Experimental results

compound & method & unit cell \\
\hline
Pu2C3 (bcc) & experiment & a = 8.129 Å \\
Ag2MoO4 (spinel type) & experiment & a = 9.313 Å \\
CeAl2 (Fd-3m, powder, MgCu2 type (C15 Laves)) & experiment & a = 8.055 Å \\
Yb (Fm-3m, fcc) & experiment & a = 5.488 Å \\
SmBr3 (powder, PuBr3 type) & experiment & a = 4.039 Å, b = 12.729 Å, c = 9.14 Å \\
MoO3 (film, orthorhombic, CVD film annealed at 500 C in air) & experiment & a = 3.939 Å, b = 13.934 Å, c = 3.697 Å \\
Cd5(VO4)3I (P63/m, apatite) & experiment & a = 10.307 Å, c = 6.496 Å \\
NaTiSi2O6 (pyroxene, monoclinic, 298 K) & experiment & a = 9.692 Å, b = 8.874 Å, c = 5.301 Å \\